{"formula": "NaCl (Fm-3m, rock salt, mean visible light, rounded)", "source": "measured", "refractive index": 1.55}
{"formula": "NaAl(CO3)(OH)2 (at 589 nm, dawsonite, Montreal natural crystal, middle principal value)", "source": "measured", "refractive index": 1.542}
{"formula": "ZnSiAs2 (I-42d, at 10000 nm, in the basal plane)", "source": "measured", "refractive index": 3.181}
{"formula": "KSm(SO4)2(H2O) (P21/c, at 591 nm, greatest principal value, 298 K)", "source": "measured", "refractive index": 1.6}
{"formula": "Al2O3 (R-3c, at 589 nm, corundum, natural ruby, Hainan, along c)", "source": "measured", "refractive index": 1.7538}
{"formula": "VOSO4(H2O)5 (at 589 nm, minasragrite, least principal value)", "source": "measured", "refractive index": 1.515}
{"formula": "BeO (film, at 193 nm)", "source": "measured", "refractive index": 1.82}
{"formula": "Al2O3 (at 633 nm, along c)", "source": "measured", "refractive index": 1.758}
{"formula": "YAlO3 (at 1060 nm, perovskite, along b)", "source": "measured", "refractive index": 1.943}
{"formula": "Sr2AlF5CO3 (at 589 nm, stenonite, monoclinic, single value)", "source": "measured", "refractive index": 1.527}
{"formula": "CdTe (F-43m, zincblende)", "source": "measured", "refractive index": 2.75}
{"formula": "Mg0.95Co0.05TiO3 (film, approximate)", "source": "measured", "refractive index": 2.08}